Q: What optical gap has been measured for ZnO (P63mc, film, wurtzite, Al-doped, 3.4 at.% Al, optical transmission)?
A: 3.3 eV.

Task: give the experimental result for CdS (absorption edge, optical absorption).
Answer: optical gap 2.5 eV

Task: give the experimental result for Se (amorphous, film, linear extrapolation, (alpha h nu) proportional to (h nu - E0), optical absorption, 298 K).
Answer: optical gap 2.0 eV

Task: give the experimental result for Ba0.7Sr0.3TiO3 (film, perovskite, on quartz substrate, UV-Vis transmittance).
Answer: optical gap 3.7 eV

Task: give the experimental result for Al2O3 (R-3c, corundum, o-ray, in the basal plane).
Answer: optical gap 8.8 eV

Task: give the experimental result for AgGaGeS2Se2 (at fixed absorption level 300 cm-1, optical transmission, 300 K).
Answer: optical gap 2.4 eV

Q: What optical gap has been measured for Cd0.4Zn0.6O (P63mc, film, wurtzite, direct, electrodeposited polycrystalline film, optical transmission)?
A: 3.0 eV.

Task: give the experimental result for Rh2O3 (R-3c, corundum, indirect, reflectance, 298 K).
Answer: optical gap 1.2 eV

Task: give the experimental result for Se (hexagonal, bulk).
Answer: optical gap 1.8 eV

Q: What optical gap has been measured for Cs0.68Ti1.83O4 (undoped layered titanate, approximate, UV-vis absorption)?
A: 3.6 eV.

Task: give the experimental result for V2O5 (film, indirect, polycrystalline, 5 nm grains, optical absorption extrapolation).
Answer: optical gap 2.2 eV

Q: What optical gap has been measured for V2O3 (monoclinic, low-temperature insulating phase)?
A: 0.7 eV.

Q: What optical gap has been measured for ZnO (P63mc, film, wurtzite, undoped, transmittance, 298 K)?
A: 3.3 eV.

Task: give the experimental result for In2O3 (film, 1.2e+21 carriers per cm³, direct-allowed plot, degenerately Sn-doped (ITO), sputtered from target with 10 wt% SnO2, ellipsometry, 298 K).
Answer: optical gap 4.1 eV

Task: give the experimental result for ZnO (film, direct, seed layer on ITO, UV-Vis transmittance).
Answer: optical gap 3.2 eV

Q: What optical gap has been measured for Si0.373Ge0.627 (amorphous, film, hydrogenated (a-SiGe:H), Tauc gap, Ge fraction from XPS, Tauc plot)?
A: 1.5 eV.